composition & method & transition pressure [GPa] \\
\hline
ZnO (ZnS type, to NaCl or NiAs type (coordination 4 to 6)) & experiment & 9.1 \\
CaAl2Si2O8 (anorthite, P-1, to I-1 structure, 298 K) & experiment & 2.6 \\
Ba (Im-3m, α (bcc, W type), to β, hcp Mg type) & experiment & 5.3 \\
Fe2O3 (Fd-3m, maghemite, to α-Fe2O3, 298 K) & experiment & 35 \\
Tm (to hR9) & experiment & 9 \\
SrF2 (Fm-3m, fluorite, to PbCl2 type) & experiment & 6 \\
CoCrFeNi (Fm-3m, fcc, to hcp, onset on compression, sluggish, 298 K) & experiment & 14 \\
SiO2 (coesite, to stishovite, equilibrium boundary read from phase diagram, 573 K) & experiment & 8 \\
H2S (to metallic state) & experiment & 96 \\
FeO (cubic, magnetic ordering transition, paramagnetic to partially magnetic, structure stays cubic, 298 K) & experiment & 4.7 \\
SiO2 (P42/mnm, stishovite, to CaCl2-type (Pnnm), approximate, 298 K) & experiment & 55 \\
KCl (195 K) & experiment & 2 \\
ZnTe (ZnTe-II, to ZnTe-III, metallic, 298 K) & experiment & 12 \\
SmS (semiconducting, to metallic state, isostructural, approximate) & experiment & 0.65 \\
Y2O3 (Ia-3, C-type, to B-type monoclinic, approximate) & experiment & 12 \\
P (black phosphorus, orthorhombic, to rhombohedral, approximate, 298 K) & experiment & 5.5 \\
TiO2 (P42/mnm, rutile, to high-pressure phase, under shock loading, along [001]) & experiment & 34 \\
Si (to cF4 (FCC) structure, from a preceding high-pressure phase) & experiment & 78 \\
SbCl3 (I, to phase II, 298 K) & experiment & 0.35 \\
RbCl (Fm-3m, B1 (rock-salt), to B2 (CsCl type), 298 K) & experiment & 0.5 \\
GaN (P63mc, wurtzite, to rock-salt structure) & experiment & 47 \\
ZrSiO4 (I41/amd, zircon, to reidite, kinetic boundary on compression, 298 K) & experiment & 20 \\
Dy (hP4, to hR24) & experiment & 42 \\
GaP (to metallic phase, static loading) & experiment & 23 \\